Laboratory data

Fe0.879Si0.121 (polycrystal, rapidly quenched, 6.5 wt% Si) by measurement -> density 7.48 g/cm³
MgSiO3 (Pbca, enstatite (orthorhombic), theoretical density from lattice parameters) by measurement -> density 3.21 g/cm³
KFe2S3 (Cmcm, rasvumite, from X-ray cell) by measurement -> density 3.04 g/cm³
NaB3O5(H2O)2 (C2/c, ameghinite) by measurement -> density 2.03 g/cm³